Reported measurements

As measured, Sn (298 K) is found to have a standard entropy of 52 J/(mol K). As measured, FeTe0.9 (298 K) is found to have a standard entropy of 80 J/(mol K). Li2O (cubic, 298 K) was studied experimentally, and its standard entropy equals 38 J/(mol K). As measured, MgH2 (298 K) is found to have a standard entropy of 31 J/(mol K). RbCl (298 K) was studied experimentally, and its standard entropy equals 96 J/(mol K).